Values from experiment

## Co (Im-3m, film, bcc, metastable, epitaxial on GaAs(110))
Measured results
unit cell: a = 2.827 Å

## LaAs (Fm-3m, NaCl type)
Measured results
unit cell: a = 6.151 Å

## Cs2LiYBr6 (Fm-3m, elpasolite (cubic K2NaAlF6 type))
Measured results
unit cell: a = 11.047 Å

## Mn2Ga2S5 (trigonal)
Measured results
unit cell: a = 3.72 Å, c = 15.24 Å

## RbCd4Ga5S12 (hexagonal)
Measured results
unit cell: a = 13.826 Å, c = 9.349 Å

## CuS (hP12)
Measured results
unit cell: a = 3.77 Å

## Tl2Ba2CuO6.044 (Tl-2201, tetragonal, sample with Tc 58 K)
Measured results
unit cell: a = 3.863 Å, c = 23.2 Å

## SrAg0.5Ga3.5 (I4/mmm, ThCr2Si2 type)
Measured results
unit cell: a = 4.405 Å, c = 10.914 Å

## In (face-centered tetragonal)
Measured results
unit cell: a = 4.59 Å, c = 4.94 Å

## Zr2PbC (MAX phase)
Measured results
unit cell: a = 3.38 Å, c = 14.66 Å

## Al5C3N (hexagonal)
Measured results
unit cell: a = 3.281 Å, c = 21.67 Å

## HTaO3 (Im-3, powder, cubic)
Measured results
unit cell: a = 7.62 Å

## YBa2(Cu0.98Ni0.02)3O6 (tetragonal, oxygen content nominal, d about 1)
Measured results
unit cell: a = 3.882 Å, c = 11.834 Å

## UB12 (Fm-3m, UB12 type)
Measured results
unit cell: a = 7.48 Å

## Mo2GaC (P63/mmc)
Measured results
unit cell: a = 3.01 Å, c = 13.18 Å

## Ni2Mn1.372Fe0.02In0.608 (powder, 2M martensite, basic 2M cell of layered 10M and 14M martensite, 298 K)
Measured results
unit cell: a = 4.377 Å, b = 5.654 Å, c = 4.377 Å

## SrCo0.8Al0.8Fe10.4O19 (P63/mmc, powder, M-type hexagonal, heated at 650 C, alpha-Fe2O3 also present, 298 K)
Measured results
unit cell: a = 5.87 Å, c = 23.04 Å

## Mn (complex cubic, 298 K)
Measured results
unit cell: a = 8.912 Å

## P3N5 (monoclinic)
Measured results
unit cell: b = 5.886 Å

## Na (P63/mmc, hcp A3, below 51 K)
Measured results
unit cell: a = 3.767 Å, c = 6.154 Å

## NiP (NiP type (oP16))
Measured results
unit cell: a = 6.05 Å, b = 4.881 Å, c = 6.89 Å

## K4Eu(NCS)7(H2O)6 (B2/b setting, unique axis c)
Measured results
unit cell: a = 25.41 Å, b = 20.32 Å, c = 6.52 Å

## Ti4O7 (γ, triclinic cell, 298 K)
Measured results
unit cell: b = 7.137 Å

## SrAlSiN3 (orthorhombic)
Measured results
unit cell: a = 9.809 Å, b = 5.756 Å, c = 5.166 Å

## Nb3Br8 (P-3m1, α)
Measured results
unit cell: c = 12.93 Å

## Nd (Im-3m, bcc, 1123 K)
Measured results
unit cell: a = 4.12 Å

## Tb2Pb3Sn3S12 (orthorhombic)
Measured results
unit cell: a = 3.908 Å, b = 20.174 Å, c = 11.532 Å

## RhSb3
Measured results
unit cell: a = 9.229 Å

## CaMgSi2O6 (clinopyroxene)
Measured results
unit cell: a = 9.717 Å, b = 8.888 Å, c = 5.258 Å

## CuTe (vulcanite, orthorhombic cell)
Measured results
unit cell: a = 4.09 Å, b = 6.95 Å, c = 3.15 Å

## CoTi (cP2)
Measured results
unit cell: a = 3 Å

## ZrO2 (Fm-3m, cubic fluorite, in reducing atmosphere, 2503 K)
Measured results
unit cell: a = 5.247 Å